{"formula": "Na2Ca5(SO4)6(H2O)3 (at 589 nm, omongwaite, greatest principal value)", "source": "measured", "refractive index": 1.567}
{"formula": "NaCl (Fm-3m, at 589 nm, halite, rock salt type)", "source": "measured", "refractive index": 1.5446}
{"formula": "CaCO3 (at 589 nm, calcite, in the basal plane, 293 K)", "source": "measured", "refractive index": 1.658}
{"formula": "ZnS (at 625 nm, hexagonal, along c)", "source": "measured", "refractive index": 2.358}
{"formula": "Y2O3 (infrared)", "source": "measured", "refractive index": 1.9}
{"formula": "Rb2Zn(SO4)2(H2O)6 (at 656 nm, monoclinic, greatest principal value)", "source": "measured", "refractive index": 1.4951}
{"formula": "ZnS (P63mc, at 589 nm, wurtzite, single value)", "source": "measured", "refractive index": 2.35}
{"formula": "LiB3O5 (Pna21, at 1100 nm, least principal value)", "source": "measured", "refractive index": 1.5643}
{"formula": "VO(OH)2 (C2/c, at 589 nm, duttonite, middle principal value)", "source": "measured", "refractive index": 1.9}
{"formula": "CaSiO3 (wollastonite, average index)", "source": "measured", "refractive index": 1.65}
{"formula": "Co (at 1240 nm, in the basal plane)", "source": "measured", "refractive index": 4.83}
{"formula": "CaFeSi2O6 (at 589 nm, hedenbergite, greatest principal value)", "source": "measured", "refractive index": 1.7551}
{"formula": "Au (at 700 nm, fcc)", "source": "measured", "refractive index": 0.131}
{"formula": "V (at 1239.8 nm)", "source": "measured", "refractive index": 1.34}
{"formula": "Si (at 3800 nm)", "source": "measured", "refractive index": 3.427}
{"formula": "AlP (F-43m, at 520 nm, zincblende, approximate, near band-gap wavelength)", "source": "measured", "refractive index": 3}